Laboratory data

[measured] LiF (cubic): heat of fusion = 27 kJ/mol
[measured] HNO3(H2O) (solid): heat of fusion = 18 kJ/mol
[measured] I2: heat of fusion = 16 kJ/mol
[measured] Bi: heat of fusion = 11 kJ/mol
[measured] Ni (fcc): heat of fusion = 17 kJ/mol
[measured] FeS: heat of fusion = 32 kJ/mol
[measured] CO2 (solid): heat of fusion = 8 kJ/mol
[measured] Pu (ε): heat of fusion = 2.8 kJ/mol
[measured] K2Cr2O7: heat of fusion = 40 kJ/mol
[measured] NaF: heat of fusion = 33 kJ/mol
[measured] AgCl: heat of fusion = 12 kJ/mol
[measured] Cd: heat of fusion = 5.8 kJ/mol
[measured] FeS (I): heat of fusion = 32 kJ/mol
[measured] Re: heat of fusion = 33 kJ/mol
[measured] Ne (solid): heat of fusion = 0.32 kJ/mol
[measured] Ca: heat of fusion = 8.7 kJ/mol
[measured] Al2O3 (R-3c, corundum): heat of fusion = 111 kJ/mol
[measured] HNO3(H2O) (solid): heat of fusion = 18 kJ/mol
[measured] BaO: heat of fusion = 58 kJ/mol
[measured] NiS: heat of fusion = 30 kJ/mol
[measured] Au: heat of fusion = 13 kJ/mol
[measured] CoO: heat of fusion = 50 kJ/mol
[measured] SrCl2: heat of fusion = 18 kJ/mol
[measured] K2SiO3 (enthalpy term of linear Gibbs energy of fusion): heat of fusion = 50 kJ/mol
[measured] Rb (Im-3m, bcc): heat of fusion = 2.3 kJ/mol
[measured] Fe2SiO4 (Pnma, fayalite): heat of fusion = 92 kJ/mol
[measured] Si: heat of fusion = 51 kJ/mol
[measured] TeBr4: heat of fusion = 25 kJ/mol
[measured] Mg2SiO4 (at 2174 K): heat of fusion = 142 kJ/mol
[measured] NH4OH (solid): heat of fusion = 6.6 kJ/mol
[measured] La2O3: heat of fusion = 75 kJ/mol
[measured] LiNO2: heat of fusion = 17 kJ/mol